Task: give the experimental result for Cd5(VO4)3Br (P63/m, apatite).
Answer: unit cell a = 10.173 Å, c = 6.532 Å

Q: What unit cell has been measured for V2O3 (cubic cell, a = b = c)?
A: a = 9.393 Å.

Q: What unit cell has been measured for Nd3Co6Ni7B2 (P6/mmm, 298 K)?
A: a = 5.048 Å, c = 10.915 Å.

Q: What unit cell has been measured for Al0.91Sc0.09N (P63mc, film, wurtzite, epitaxial film on sapphire, after high-temperature annealing, 298 K)?
A: a = 3.16 Å, c = 4.985 Å.

Q: What unit cell has been measured for YB6 (Pm-3m, polycrystal, CaB6 type, Y-rich phase boundary)?
A: a = 4.1 Å.

Task: give the experimental result for KAl3Si3O10(OH)2 (muscovite).
Answer: unit cell c = 20.073 Å

Q: What unit cell has been measured for InP (F-43m, sphalerite, 912 K)?
A: a = 5.887 Å.

Q: What unit cell has been measured for RbEuS2 (R-3m, α-NaFeO2 type)?
A: a = 4.119 Å, c = 22.84 Å.

Q: What unit cell has been measured for ZrMo2O7(OH)2(H2O)2 (I41cd)?
A: a = 11.45 Å, c = 12.49 Å.

Q: What unit cell has been measured for Pu (β, monoclinic)?
A: a = 9.284 Å, b = 10.463 Å, c = 7.859 Å.

Task: give the experimental result for CaCu3Ti4O12 (polycrystal).
Answer: unit cell a = 7.39 Å

Q: What unit cell has been measured for Nd2Te4O11?
A: a = 12.635 Å, b = 5.204 Å, c = 16.277 Å.

Task: give the experimental result for Sr3PrFe1.5Co1.5O10 (I4/mmm, Ruddlesden-Popper n = 3).
Answer: unit cell a = 3.826 Å, c = 27.771 Å

Q: What unit cell has been measured for Rh0.5Cr0.5 (ε hcp, annealed at 1200 C)?
A: a = 2.668 Å, c = 4.249 Å.

Task: give the experimental result for K3ZrF7 (cubic, (NH4)3ZrF7 type).
Answer: unit cell a = 8.951 Å

Task: give the experimental result for Si3Ti5 (hP16).
Answer: unit cell a = 7.47 Å

Q: What unit cell has been measured for PtTe2 (P-3m1, CdI2 type)?
A: a = 4.02 Å.

Task: give the experimental result for Cu2Se (film, fcc, high-temperature phase, formed at about 300 C).
Answer: unit cell a = 5.84 Å

Task: give the experimental result for Cs2MoOCl5 (Fm-3m, K2PtCl6 type).
Answer: unit cell a = 10.24 Å

Task: give the experimental result for Cu3Pt14Zn83 (powder, Ni4Zn22 type, cubic).
Answer: unit cell a = 9.089 Å

Q: What unit cell has been measured for TlMo2P3O13 (β)?
A: a = 9.754 Å, b = 19.064 Å, c = 6.394 Å.

Task: give the experimental result for YbFe4Al8 (I4/mmm, CeMn4Al8 type).
Answer: unit cell a = 8.706 Å, c = 5.004 Å

Task: give the experimental result for AgAl11O17 (P63/mmc, β-alumina, ion-exchanged from Na β-alumina with about 25% excess soda).
Answer: unit cell a = 5.594 Å, c = 22.498 Å

Q: What unit cell has been measured for AlCuYb (P-62m, τ7, ZrNiAl type)?
A: a = 6.925 Å, c = 3.99 Å.